Reported measurements

- V (average of experimental values, 298 K): shear modulus (experimental) 50.02 GPa
- NaBr: shear modulus (experimental) 11.4 GPa
- Zn (0 K): shear modulus (experimental) 44.8 GPa
- WC (298 K): shear modulus (experimental) 262 GPa
- Sb: shear modulus (experimental) 19.8 GPa
- CdS (P63mc, greenockite, 298 K): shear modulus (experimental) 16.9 GPa
- KI (Fm-3m, rock salt, Hill average of single-crystal constants, 295 K): shear modulus (experimental) 5.97 GPa
- MgF2: shear modulus (experimental) 53.9 GPa
- Cr2O3 (eskolaite, isotropic average, 298 K): shear modulus (experimental) 123.2 GPa
- Ni (wire, 273 K): shear modulus (experimental) 78.5 GPa
- Fe (298 K): shear modulus (experimental) 83 GPa
- Al (99.5% pure): shear modulus (experimental) 27 GPa
- Mg2SiO4 (polycrystal, wadsleyite, 298 K): shear modulus (experimental) 111 GPa
- Mn2SiO4 (Pnma, olivine, isotropic average, 298 K): shear modulus (experimental) 54 GPa
- Y (hcp): shear modulus (experimental) 25.4 GPa
- Si3N4 (ceramic, hot pressed, density 3.05 g/cm3, not fully dense): shear modulus (experimental) 101 GPa
- La0.18Y1.82O3 (ceramic, cubic): shear modulus (experimental) 63.6 GPa
- Cu0.706Zn0.294 (polycrystal, 70/30 brass by weight, 293 K): shear modulus (experimental) 37.3 GPa
- V (Im-3m, bcc): shear modulus (experimental) 48 GPa
- NaCl (halite, Voigt-Reuss-Hill average, 298 K): shear modulus (experimental) 14.7 GPa
- Ni (commercially pure nickel (Ni 200), 573 K): shear modulus (experimental) 73.8 GPa
- Na (cubic, 298 K): shear modulus (experimental) 1.74 GPa
- Mn2SiO4 (isotropic average, 700 K): shear modulus (experimental) 50.4 GPa
- SnSe: shear modulus (experimental) 9.7 GPa
- SiO2 (α-quartz, isotropic average, constant electric field, 298 K): shear modulus (experimental) 44.4 GPa
- Cd (0 K): shear modulus (experimental) 25 GPa
- Co (polycrystal, hcp): shear modulus (experimental) 82.1 GPa
- CaCO3 (Pnma, polycrystal, aragonite, polycrystalline average, 298 K): shear modulus (experimental) 39 GPa
- LiF: shear modulus (experimental) 45 GPa
- PuO2 (Fm-3m, ceramic, fluorite, corrected to full density, 300 K): shear modulus (experimental) 94.4 GPa
- B4C (ceramic, average over several tests): shear modulus (experimental) 200 GPa
- Cr3Si: shear modulus (experimental) 137 GPa